compound	Curie-Weiss temperature (measured) [K]
NdP (Fm-3m, NaCl type)	11
CeCu4Al (P6/mmm, CaCu5 type)	-14
CeHg5	-8
Gd0.56Ti0.44 (amorphous)	116